Reported measurements

CaMgSi2O6 (diopside) | experimental | heat of fusion 137.7 kJ/mol
Hf (bcc) | experimental | heat of fusion 27.2 kJ/mol